## La1.6Sm0.4Zr2O7 (Fd-3m, powder, pyrochlore)
Lab-measured results
unit cell: a = 10.814 Å

## Ca2RuO4 (298 K)
Lab-measured results
unit cell: a = 5.41 Å, b = 5.492 Å, c = 11.961 Å

## GdN
Lab-measured results
unit cell: a = 4.999 Å

## Ni50.4Mn27.2Ga22.5 (10M martensite, pseudo-tetragonal axes)
Lab-measured results
unit cell: a = 5.99 Å, c = 5.62 Å

## Lu4Rh7Ge6 (Im-3m, U4Re7Si6 type)
Lab-measured results
unit cell: a = 8.243 Å

## BaAl2Si3O10(H2O)4 (edingtonite)
Lab-measured results
unit cell: c = 6.52 Å

## LiRh (LiRh type)
Lab-measured results
unit cell: a = 2.649 Å, c = 4.359 Å

## AgAuCd2 (Fm-3m, Heusler, 24.82 Ag, 25.11 Au, 50.07 at.% Cd)
Lab-measured results
unit cell: a = 6.646 Å

## NH4ClO4 (cubic, H0_5 type, 528 K)
Lab-measured results
unit cell: a = 7.67 Å

## FeS (mackinawite)
Lab-measured results
unit cell: a = 3.675 Å, c = 5.03 Å

## Ti0.716Al0.284 (P63/mmc, α2)
Lab-measured results
unit cell: a = 5.783 Å, c = 4.639 Å

## Fe (Im-3m, δ, bcc, high-temperature phase)
Lab-measured results
unit cell: a = 2.936 Å

## K2B4O7 (triclinic)
Lab-measured results
unit cell: b = 9.604 Å

## CoAsS (cobaltite)
Lab-measured results
unit cell: a = 5.576 Å

## ErFe2H3.94
Lab-measured results
unit cell: a = 7.826 Å

## Ta3O7F (orthorhombic, U3O8 type)
Lab-measured results
unit cell: a = 6.478 Å, b = 10.496 Å, c = 3.907 Å

## SnTa3 (Pm-3n, A15, low state of order)
Lab-measured results
unit cell: a = 5.277 Å

## Rb2PuF7 (monoclinic)
Lab-measured results
unit cell: a = 6.27 Å, b = 13.42 Å, c = 8.84 Å

## NaLa9(SiO4)6O2 (P63/m, apatite)
Lab-measured results
unit cell: a = 9.69 Å

## Ca2GeO4 (I4/mmm, powder, K2NiF4 type, 298 K)
Lab-measured results
unit cell: a = 3.7 Å, c = 11.88 Å

## NaLa(SO4)2 (triclinic cell)
Lab-measured results
unit cell: a = 7.081 Å, b = 6.765 Å, c = 6.465 Å

## Gd3NiGe2 (La3NiGe2 type)
Lab-measured results
unit cell: a = 11.45 Å, b = 4.22 Å, c = 11.355 Å

## Pb0.99La0.01(Zr0.91Ti0.09)O3 (ceramic, orthorhombic antiferroelectric Pnma, metastable, 8 wt% retained at zero pressure after release from 0.552 GPa, 250 K)
Lab-measured results
unit cell: a = 5.856 Å, b = 8.191 Å, c = 5.865 Å

## InMnO3 (P63cm, hexagonal YMnO3 type)
Lab-measured results
unit cell: a = 5.876 Å, c = 11.472 Å